Reported measurements

In the laboratory, GaS (3p3/2, for Ga) shows a core-level binding energy of 106.2 eV. According to lab measurements, Cu (3p, energy-scale calibration reference, for Cu) has a core-level binding energy of 75.1 eV. In the laboratory, C (film, graphite, 1s, deposited on Cu50Ni50 foil, for C) shows a core-level binding energy of 284.4 eV. According to lab measurements, Ba0.9La0.1Mn0.7Cu0.3O3 (O 1s, lattice oxygen component, nominal composition, for O) has a core-level binding energy of 528.9 eV. According to lab measurements, BaWO4 (powder, 3d5/2, for Ba) has a core-level binding energy of 779.16 eV. According to lab measurements, Bi2Sr2Ca2Cu3O10 (film, 2223, 4f7/2, magnetron cosputtered film, for Bi) has a core-level binding energy of 158.1 eV. In the laboratory, CuInS2 (2p3/2, for Cu) shows a core-level binding energy of 932.2 eV. According to lab measurements, Ga2O3 (C2/m, film, β, 3d, after 300 s Ar+ etching, O-deficient surface, for Ga) has a core-level binding energy of 20.6 eV. According to lab measurements, Fe4N (1s, for N) has a core-level binding energy of 398.8 eV. In the laboratory, Ho2O3 (1s, referenced to C 1s at 285.0 eV, for O) shows a core-level binding energy of 529.4 eV. In the laboratory, Se (3s, for Se) shows a core-level binding energy of 232 eV. In the laboratory, Tl (4f7/2, for Tl) shows a core-level binding energy of 117.7 eV.